Silver aluminium telluride's band gap is 2.27 eV. The conduction band of silver indium diselenide lies approximately 1.23 eV above its valence band. Ag₆Ge₁₀P₁₂ has a band gap of approximately 0.76 eV. The band gap in silver(I) sulfite amounts to 3.31 eV.